composition, source, cohesive energy [kcal/mol]
"Pb (atomisation enthalpy at 298 K, 298 K)", measured, 46.34
Cs (heat of atomisation), measured, 19
Y, measured, 97
"C (heat of atomization at 300 K or melting point, whichever lower)", measured, 171
InAs (four-coordinate structure), measured, 145
"Sc (heat of atomization at 300 K, 300 K)", measured, 88
"Pu (sublimation enthalpy at 298 K, 298 K)", measured, 83.3
"GaN (heat of atomisation at 298 K, 298 K)", measured, 203
"In (heat of sublimation, 0 K)", measured, 57
"K (Im-3m, A2, heat of sublimation at 298 K, 298 K)", measured, 21.33
"Mo (heat of atomization at 25 C, 298 K)", measured, 157
ZnBr2 (298 K), measured, 159.6
"Ga (enthalpy of atomization at 300 K, 300 K)", measured, 65
"Eu (Im-3m, bcc, atomization enthalpy at 298 K, 298 K)", measured, 43
"Re (enthalpy of atomisation at 298 K, 298 K)", measured, 185
"Tl (sublimation enthalpy to monatomic gas, 298.15 K)", measured, 43.25
"Mo (Im-3m, bcc, heat of sublimation)", measured, 158.2
"Tm (heat of vaporization at 298 K, 298 K)", measured, 55.8
"K (heat of sublimation to atoms at 25 C, 298 K)", measured, 21.4
"Au (Fm-3m, fcc, heat of sublimation)", measured, 87.6
"Zr (heat of atomization at 25 C, 298 K)", measured, 146
"W (Im-3m, bcc, sublimation enthalpy at 298 K, 298 K)", measured, 202.66
"Mg (P63/mmc, hcp, heat of atomization at 25 C, 298 K)", measured, 35.6
"Mo (sublimation enthalpy at 298 K, 298 K)", measured, 158
"Li (heat of sublimation, 0 K)", measured, 37.1
MgS (298 K), measured, 185
"Pd (heat of sublimation, 298 K)", measured, 93
LaS (298 K), measured, 281
"Ta (enthalpy of atomisation at 298 K, 298 K)", measured, 187
Te (heat of vaporization to atoms), measured, 47.6